Values from experiment

Tl by measurement -> linear thermal expansion coefficient 28 10⁻⁶/K
ZrO2 (monoclinic) by measurement -> linear thermal expansion coefficient 7 10⁻⁶/K
Zr (α, in the basal plane, 673 K) by measurement -> linear thermal expansion coefficient 6.489 10⁻⁶/K
Al2SiO5 (sillimanite, along b, 298 K) by measurement -> linear thermal expansion coefficient 7.4 10⁻⁶/K
Ti (600 K) by measurement -> linear thermal expansion coefficient 9.86 10⁻⁶/K
Al2O3 (ceramic, 99% pure) by measurement -> linear thermal expansion coefficient 6.7 10⁻⁶/K
Al23O27N5 (Fd-3m, ceramic, spinel (gamma-AlON), 303 to 1173 K) by measurement -> linear thermal expansion coefficient 7.8 10⁻⁶/K
Fe2O3 (R-3c, hematite, along c, 313 K) by measurement -> linear thermal expansion coefficient 7.61 10⁻⁶/K
SnO2 (P42/mnm, rutile, mean, one-third of volume expansion) by measurement -> linear thermal expansion coefficient 3.4 10⁻⁶/K
Pd (100 K) by measurement -> linear thermal expansion coefficient 7.95 10⁻⁶/K
Be (in the basal plane, 291 to 493 K) by measurement -> linear thermal expansion coefficient 15 10⁻⁶/K
Ba8Zn7Si39 (Pm-3n, type-I clathrate, 150 to 300 K) by measurement -> linear thermal expansion coefficient 8.83 10⁻⁶/K
LiAlSiO4 (β-eucryptite, one third of unit-cell volume expansion, 293 to 1073 K) by measurement -> linear thermal expansion coefficient -0.6 10⁻⁶/K
C (graphite, along c) by measurement -> linear thermal expansion coefficient 28.2 10⁻⁶/K
BN (ceramic, hexagonal, graphite-like, hot-pressed, textured, perpendicular to pressing direction, 294 to 1255 K) by measurement -> linear thermal expansion coefficient 0.774 10⁻⁶/K
BaTiO3 (ceramic, doped PTC ceramic) by measurement -> linear thermal expansion coefficient 12 10⁻⁶/K
Cu (Fm-3m, polycrystal, fcc, tough-pitch copper, 99.95% Cu, 293 to 373 K) by measurement -> linear thermal expansion coefficient 17 10⁻⁶/K
ZrSiO4 (along a, 298 to 773 K) by measurement -> linear thermal expansion coefficient 3.9 10⁻⁶/K
Ho2O3 (300 to 1073 K) by measurement -> linear thermal expansion coefficient 8.44 10⁻⁶/K
Ba8Au6Ge40 (clathrate type I, 150 to 300 K) by measurement -> linear thermal expansion coefficient 11.95 10⁻⁶/K
Ni (99.95% Ni and Co, 273 to 373 K) by measurement -> linear thermal expansion coefficient 13.3 10⁻⁶/K
LiH (298 K) by measurement -> linear thermal expansion coefficient 34.8 10⁻⁶/K
Nb (Im-3m, bcc, 273 to 1273 K) by measurement -> linear thermal expansion coefficient 7.78 10⁻⁶/K
Co3O4 (298 to 1073 K) by measurement -> linear thermal expansion coefficient 9.3 10⁻⁶/K
W (273 to 2273 K) by measurement -> linear thermal expansion coefficient 5.15 10⁻⁶/K
Mo2C by measurement -> linear thermal expansion coefficient 8 10⁻⁶/K
Ni3Nb (373 K) by measurement -> linear thermal expansion coefficient 12.75 10⁻⁶/K
TiC (Fm-3m, NaCl type) by measurement -> linear thermal expansion coefficient 7.61 10⁻⁶/K
La0.8Sr0.2MnO3 by measurement -> linear thermal expansion coefficient 11.3 10⁻⁶/K
AlAg2 (polycrystal, polycrystalline average derived from measured a- and c-axis expansion, 700 K) by measurement -> linear thermal expansion coefficient 15 10⁻⁶/K
Si by measurement -> linear thermal expansion coefficient 3.1 10⁻⁶/K
LiNbO3 (approximate mean value, along c, 297 to 873 K) by measurement -> linear thermal expansion coefficient 2 10⁻⁶/K